{"formula": "InSb", "source": "experimental", "microindentation hardness [kgf/mm²]": 225}
{"formula": "V3B4 (rhombic)", "source": "experimental", "microindentation hardness [kgf/mm²]": 2350}
{"formula": "Cr7C3 (50-100 g load)", "source": "experimental", "microindentation hardness [kgf/mm²]": 1600}